Measured properties

Mg0.45Mn0.78Fe1.77O4 (spinel) | lab-measured | Curie temperature 300 °C
Ba0.5Sr0.5Fe12O19 (powder) | lab-measured | Curie temperature 442 °C
Mg1.1Fe1.8Ti0.1O4 (Fd-3m, polycrystal, spinel, slowly cooled from 1200 C) | lab-measured | Curie temperature 285 °C
Fe75Si10B15 (amorphous, melt-spun wire) | lab-measured | Curie temperature 457 °C
Fe29Ni49P14B6Si2 (amorphous) | lab-measured | Curie temperature 135 °C
FeOOH (feroxyhyte (δ′)) | lab-measured | Curie temperature 155 °C
Ba2Co2Fe12O22 (hexagonal ferrite) | lab-measured | Curie temperature 320 °C
Ni0.83Co0.17 | lab-measured | Curie temperature 554.4 °C